compound	birefringence (experimental)
K2SO4 (at 589 nm, arcanite)	0.004
Al2SiO5 (sillimanite, mean value)	0.022
TiO2 (P42/mnm, at 600 nm, rutile)	0.287
NH4LiSO4 (at 589 nm)	0.002
Be3Al2Si6O18 (at 589 nm, beryl, aquamarine variety)	0.006
Mn3O4 (at 589 nm, hausmannite)	0.31
MgSiO3 (at 589 nm, enstatite, natural mineral, gamma minus alpha)	0.009
Tl2Co(SeO4)2(H2O)6 (at 589 nm, monoclinic Tutton's salt)	0.0148
SiO2 (quartz, visible)	0.009
K2Ca4Be4Al2Si24O60(H2O) (at 589 nm, milarite)	0.003
Rb2Co(SeO4)2(H2O)6 (at 589 nm, monoclinic Tutton's salt)	0.017
NaAlSi2O6(H2O) (analcite)	0.001